The valence and conduction bands of BaAl2S4 are separated by around 4.1 eV.

The band gap of Zr3Al2 is 0 eV, as it is metallic.